Laboratory data

By experiment, one obtains for TiO2 (P42/mnm, rutile, at about 100 MHz, along c) a static permittivity of 173. By experiment, one obtains for Fe2O3 (R-3c, hematite, mineral sample, probably at 100 kHz or above) a static permittivity of 25. By experiment, one obtains for CdS (constant stress, at 10 kHz, in the basal plane, 77 K) a static permittivity of 8.48. Measurements on Y2BaCuO5 (ceramic, microwave frequency, cold isostatically pressed) yield a static permittivity of 8.3. Measurements on Sr6Ce2Pb3Ti12O36 (ceramic, at 1.7 GHz) yield a static permittivity of 430. Measurements on CdS (hexagonal (6mm), along c) yield a static permittivity of 10.3. Measurements on ((Mg0.6Zn0.4)0.95Co0.05)1.02TiO3.02 (ceramic, approximate value, at microwave frequencies) yield a static permittivity of 20. Measurements on SbI3 (R-3, at 3.75e8 Hz) yield a static permittivity of 9.1. By experiment, one obtains for LiH3(SeO3)2 (epsilon33 component, 298 K) a static permittivity of 46. Measurements on SiO2 (point group 32, in the basal plane) yield a static permittivity of 4.3. Measurements on Ba6Ti2Nb8O30 (approximate, in the basal plane, 298 K) yield a static permittivity of 190. By experiment, one obtains for BaV2O6 (ceramic, sintered at 550 C for 1 h) a static permittivity of 11.2.